Experimental results

Task: give the experimental result for Gd0.54V0.46 (amorphous, 298 K).
Answer: resistivity 174 μΩ cm

Q: What resistivity has been measured for Ni79.5Mo2.5Fe18 (Mo-Permalloy, nominal composition from wt%)?
A: 55 μΩ cm.

Q: What resistivity has been measured for Ho (P63/mmc, polycrystal, hcp, 77 K)?
A: 36 μΩ cm.

Q: What resistivity has been measured for Tl (ideal, residual resistivity subtracted, 80 K)?
A: 3.6 μΩ cm.

Task: give the experimental result for Pt0.823Ru0.177 (alloy wire, composition converted from percent taken as weight, 293 K).
Answer: resistivity 42 μΩ cm

Q: What resistivity has been measured for Co3B (298 K)?
A: 28 μΩ cm.

Q: What resistivity has been measured for Cd (ideal, residual resistivity subtracted, 80 K)?
A: 1.7 μΩ cm.

Task: give the experimental result for Mo4O11 (γ, orthorhombic, along c, 300 K).
Answer: resistivity 130 μΩ cm

Task: give the experimental result for Nb (Im-3m, bcc, 77 K).
Answer: resistivity 2.7 μΩ cm

Q: What resistivity has been measured for Ag0.841Mn0.159 (annealed, 293 K)?
A: 28 μΩ cm.

Q: What resistivity has been measured for Au0.92Mg0.08 (disordered solid solution, probably at room temperature)?
A: 11.86 μΩ cm.

Q: What resistivity has been measured for Zr (300 K)?
A: 43.3 μΩ cm.

Task: give the experimental result for Ni0.889Cr0.111 (annealed 400 C 1 h, nominal composition converted from wt%).
Answer: resistivity 72.8 μΩ cm

Task: give the experimental result for Nd (295 K).
Answer: resistivity 58.8 μΩ cm

Task: give the experimental result for Tc.
Answer: resistivity 23 μΩ cm

Task: give the experimental result for Ta (polycrystal, 573.2 K).
Answer: resistivity 25.5 μΩ cm

Task: give the experimental result for Sn (293 K).
Answer: resistivity 11.4 μΩ cm

Q: What resistivity has been measured for PuC (Fm-3m, NaCl type, 298 K)?
A: 257 μΩ cm.

Q: What resistivity has been measured for LaB4 (approximate, uncertainty ±12, 298 K)?
A: 24 μΩ cm.

Q: What resistivity has been measured for Bi (polycrystal, 373.2 K)?
A: 156 μΩ cm.

Q: What resistivity has been measured for Cu (commercial annealed, 293 K)?
A: 1.7241 μΩ cm.

Q: What resistivity has been measured for Cu0.6261Pd0.3739 (300 K)?
A: 27.86 μΩ cm.

Q: What resistivity has been measured for W (aged filament, 300 K)?
A: 5.65 μΩ cm.

Q: What resistivity has been measured for W (A2, 293 K)?
A: 5.5 μΩ cm.